Experimental results

Q: What heat capacity has been measured for TiC (300 K)?
A: 33.88 J/(mol K).

Q: What heat capacity has been measured for As (mean over range, 273 to 373 K)?
A: 26.1 J/(mol K).

Q: What heat capacity has been measured for RbBr (298 K)?
A: 51.5 J/(mol K).

Q: What heat capacity has been measured for CuF2?
A: 66 J/(mol K).

Q: What heat capacity has been measured for CeO2 (300 K)?
A: 66.66 J/(mol K).

Task: give the experimental result for HgS (298 K).
Answer: heat capacity 44.2 J/(mol K)

Task: give the experimental result for NaO2 (298 K).
Answer: heat capacity 72.18 J/(mol K)

Task: give the experimental result for RbO2 (298.15 K).
Answer: heat capacity 77.6 J/(mol K)